Laboratory data

- GaN (P63mc, wurtzite, hydrostatic, substrate removed): pressure slope of the gap (experimental) 42 meV/GPa
- GaSb (F-43m, (000) minimum): pressure slope of the gap (experimental) 145 meV/GPa
- Si (optical gap, hydrostatic, 298 K): pressure slope of the gap (experimental) -15 meV/GPa